Reported measurements

As measured, Ce (298 K) is found to have a density of 6.657 g/cm³.

As measured, NaAlSi2O6 (jadeite, approximate mean value, natural mineral) is found to have a density of 3.3 g/cm³.